Reported measurements

## NaCaB5O7(OH)4(H2O)3 (P21/c, probertite, measured specific gravity)
Measured results
density: 2.1 g/cm³

## CrAl7 (orthorhombic)
Measured results
density: 3 g/cm³

## RbIO4 (tetragonal, given as specific gravity)
Measured results
density: 3.9 g/cm³

## SiO2 (amorphous, glass)
Measured results
density: 2.2 g/cm³

## Pb2Cu(PO4)(CrO4)(OH) (P21/c, vauquelinite, measured specific gravity)
Measured results
density: 6 g/cm³

## CoBr2 (hexagonal, 298 K)
Measured results
density: 4.9 g/cm³

## La2(SO4)3(H2O)8 (Aem2, orthorhombic)
Measured results
density: 2.8 g/cm³

## LiMnAlF6 (trigonal)
Measured results
density: 3.5 g/cm³

## Th (Fm-3m, fcc, 298 K)
Measured results
density: 12 g/cm³

## CdSe (F-43m, sphalerite)
Measured results
density: 5.7 g/cm³

## Ce2(SO4)3(H2O)4 (P21/c, monoclinic, calculated from the measured unit cell)
Measured results
density: 3.3 g/cm³

## KBH4
Measured results
density: 1.2 g/cm³

## SiO2 (amorphous, vitreous silica, transparent Vitreosil)
Measured results
density: 2.2 g/cm³

## LiF (298 K)
Measured results
density: 2.6 g/cm³

## GaP (F-43m, zinc blende, direct measurement)
Measured results
density: 4.1 g/cm³

## Ca4Al2(OH)12(CO3)(H2O)5 (monocarboaluminate)
Measured results
density: 2.2 g/cm³